When C (diamond, indirect, 0 K) is measured, the band gap is 5.5 eV.
Researchers measured SiC (4H, indirect) and found that its band gap is 3.3 eV.